{"formula": "HoAl2 (Fd-3m, MgCu2 type)", "source": "experimental", "magnetic order": "ferromagnetic"}
{"formula": "Co2VAl (L21/B2)", "source": "experimental", "magnetic order": "ferromagnetic"}
{"formula": "Pr0.9Rh4Sb10.2Sn1.8 (Im-3, filled skutterudite)", "source": "experimental", "magnetic order": "antiferromagnetic"}
{"formula": "RbFeF3 (perovskite)", "source": "experimental", "magnetic order": "antiferromagnetic"}
{"formula": "La2NiO4.05 (Cmce, orthorhombic Cmca)", "source": "experimental", "magnetic order": "antiferromagnetic"}
{"formula": "LaFe11.7Si1.3 (Fm-3c, NaZn13 type)", "source": "experimental", "magnetic order": "ferromagnetic"}
{"formula": "YMnO3 (orthorhombic, E-type, high-pressure form)", "source": "experimental", "magnetic order": "antiferromagnetic"}
{"formula": "CuMnAs", "source": "experimental", "magnetic order": "antiferromagnetic"}